Reported measurements

Experiment gives Nb (bcc) a superconducting temperature of 9.26 K. Experiment gives RhTh (B_f) a superconducting temperature of 0.36 K. Experiment gives Ca3Co4Sn13 (Pm-3n, cP40) a superconducting temperature of 5.9 K. Experiments find that Ge2Y (C_c, tetragonal) has a superconducting temperature of 3.8 K. Experiment gives Pd0.85Ag0.15H0.925 a superconducting temperature of 14 K. Experiments find that Th (natural isotopic composition) has a superconducting temperature of 1.37 K. Experiments find that Nb0.974O0.026 (oxygen in solid solution) has a superconducting temperature of 7.04 K. Experiments find that PbMo6S8 (rhombohedral) has a superconducting temperature of 15.2 K. Experiment gives ThRh4B4 (upper end of transition width, zero pressure) a superconducting temperature of 4.469 K. Experiment gives HgBa2CaCu2O6 (optimal Tc, nominal oxygen content) a superconducting temperature of 127 K. Experiment gives BaFe1.8Co0.2As2 a superconducting temperature of 23.6 K. Experiment gives Sn (tetragonal) a superconducting temperature of 3.722 K. Experiments find that Nb (film, rf sputtered, 280 nm thick, resistivity ratio 2.81) has a superconducting temperature of 8.76 K. Experiment gives La0.80Al0.20 (amorphous, splat-cooled glass) a superconducting temperature of 3.904 K. Experiment gives MgB2 (maximum value) a superconducting temperature of 40 K. Experiment gives Al (Fm-3m, fcc) a superconducting temperature of 1.187 K. Experiments find that HgBa2Ca4Cu5O12 (polycrystal, Hg-1245, Hg-deficient, about 0.35 nominal) has a superconducting temperature of 109 K. Experiments find that Y2C3 (I-43d, Pu2C3 type, approximate, high-pressure synthesised, optimised carbon content) has a superconducting temperature of 18 K. Experiment gives HoMo6S8 (Chevrel phase, superconductivity destroyed at lower temperature by ferromagnetism) a superconducting temperature of 1.2 K. Experiments find that La (fcc β) has a superconducting temperature of 6.3 K. Experiments find that HgBa2Ca2Cu3O8.17 (Hg1223, onset) has a superconducting temperature of 98 K. Experiment gives GdBa2Cu3O7 (ceramic, intragrain, after annealing in 250 bar oxygen, oxygen content 7-delta) a superconducting temperature of 93.6 K. Experiments find that Ti0.5Nb0.3V0.2 has a superconducting temperature of 8.3 K. Experiments find that NiBi3 has a superconducting temperature of 4.1 K.